According to lab measurements, Li2SO4(H2O)1 (293 K) has an elastic constant C46 of -0.54 GPa.
In the laboratory, NaAlSi3O8 (low albite, triclinic; x2 parallel to b, x1 perpendicular to b and c) shows an elastic constant C46 of -7.2 GPa.